Experimental results

Experiments find that GaP (0 K value listed with Varshni parameters, 0 K) has a band gap of 2.34 eV.
Experiment gives InSe (ε and β, direct, approximate, 298 K) a band gap of 1.25 eV.